Measured properties

According to lab measurements, Al (fcc, for Mg) has a diffusion prefactor D0 of 1.2 cm²/s.
In the laboratory, Fe (γ, for Mn) shows a diffusion prefactor D0 of 0.57 cm²/s.
According to lab measurements, ZnTe (for Zn, 1053 to 1223 K) has a diffusion prefactor D0 of 14 cm²/s.
In the laboratory, Co0.2Ni0.8 (intrinsic diffusion in concentration gradient, for Ni, 1263 to 1423 K) shows a diffusion prefactor D0 of 0.14 cm²/s.
According to lab measurements, Mg (for Sb, along c, 781 to 896 K) has a diffusion prefactor D0 of 2.6 cm²/s.
In the laboratory, V3Ga (Pm-3n, A15, for V, 1298 to 1449 K) shows a diffusion prefactor D0 of 15200 cm²/s.
According to lab measurements, Al0.812Zn0.188 (polycrystal, for Al, 613 to 733 K) has a diffusion prefactor D0 of 0.025 cm²/s.
According to lab measurements, AgI (γ, for Ag, 293 to 420 K) has a diffusion prefactor D0 of 0.0005 cm²/s.